In the laboratory, W (bcc) shows a vacancy formation energy of 3.5 eV.

In the laboratory, Nb shows a vacancy formation energy of 2.6 eV.

In the laboratory, Au (monovacancy, trapping model with divacancies and detrapping) shows a vacancy formation energy of 0.96 eV.

According to lab measurements, Nb (Im-3m, bcc) has a vacancy formation energy of 2.5 eV.

According to lab measurements, WO3 (doubly ionised vacancy, oxygen released as 1/2 O2 gas, for O) has a vacancy formation energy of 3 eV.

In the laboratory, SrTiO3 (doubly ionised vacancy, oxygen released as 1/2 O2 gas, for O) shows a vacancy formation energy of 6 eV.

According to lab measurements, Nb has a vacancy formation energy of 2.9 eV.

According to lab measurements, Cu (fcc) has a vacancy formation energy of 1.2 eV.